{"formula": "Cd (hexagonal, 293 K)", "source": "measured", "linear thermal expansion coefficient [10⁻⁶/K]": 29.8}
{"formula": "U", "source": "measured", "linear thermal expansion coefficient [10⁻⁶/K]": 12.6}